Values from experiment

composition, source, unit cell
"Ba7In2Sb6 (cubic, 120 K)", experimental, a = 10.476 Å
AlN, experimental, "a = 3.113 Å, c = 4.982 Å"
Dy2Pb(SiS4)2 (powder), experimental, "a = 8.842 Å, c = 26.003 Å"
"Ni2P (P-62m, powder, Fe2P type)", experimental, c = 3.387 Å
"GaP (zincblende, 298 K)", experimental, a = 5.451 Å
Ca(IO3)2 (lautarite), experimental, "a = 7.18 Å, b = 11.38 Å, c = 7.32 Å"
(Cu0.5C0.5)2Ba3Ca3Cu4O13 (P4/mmm), experimental, "a = 3.855 Å, c = 21.87 Å"
Ni2GaBO5 (ludwigite type), experimental, "a = 9.2 Å, b = 12.154 Å, c = 2.986 Å"
"TiO (Fm-3m, rock salt, nominal composition, highly nonstoichiometric oxide)", experimental, a = 4.177 Å
Bi8Se7 (P-3m1), experimental, "a = 4.22 Å, c = 85.65 Å"
"TbCoGa5 (P4/mmm, HoCoGa5 type)", experimental, "a = 4.217 Å, c = 6.809 Å"
LaPO4(H2O)0.5 (hexagonal LaPO4.1/2H2O type), experimental, "a = 7.081 Å, c = 6.468 Å"
"BaCo4Sb10Sn2 (Im-3, powder, filled skutterudite)", experimental, a = 9.148 Å
"UHg4 (body-centered cubic pseudo-cell, true cell complex)", experimental, a = 3.62 Å
"TiCu (polycrystal, δ, tetragonal, product of heated crystalline Ti2CuH2.10)", experimental, "a = 4.43 Å, c = 2.89 Å"
Nb (293 K), experimental, a = 3.3 Å